## Ni46Cu4Mn38Sn12 (polycrystal)
Experimental results
Curie temperature: 320 K

## Pr0.5Sr0.5MnO3 (bulk, paramagnetic to ferromagnetic, antiferromagnetic at lower temperature)
Experimental results
Curie temperature: 290 K

## UCoGe (approximate)
Experimental results
Curie temperature: 2.5 K

## Gd2Fe16Nb (powder, arc-melted, unmilled; nominal composition, secondary Fe and NbFe2 present)
Experimental results
Curie temperature: 510 K

## Ho (P63/mmc, to ferromagnetic spiral from helical antiferromagnet)
Experimental results
Curie temperature: 20 K

## Ni45Mn36.5In13.5Co5 (as-prepared rapidly quenched glass-coated microwire, approximate)
Experimental results
Curie temperature: 260 K

## Mn0.545Ga0.455 (η, CuAu-type face-centered tetragonal)
Experimental results
Curie temperature: 605 K

## Ni2MnGa (Heusler)
Experimental results
Curie temperature: 373 K